Measured properties

formula	density (measured) [g/cm³]
Nb2O5 (B)	5.29
Sr(OH)2(H2O)8 (tetragonal, listed as specific gravity)	1.9
PbMo0.5W0.5O4 (tungstenian wulfenite (chillagite), natural mineral, specific gravity, W:Mo about 1:1)	7.5
Dy (hexagonal)	8.54
Th(NO3)4(H2O)5	2.78
Ni3S4 (cubic, 298 K)	4.77
Hg(CNO)2 (fulminate)	4.42
GdCo2 (Laves phase)	9.7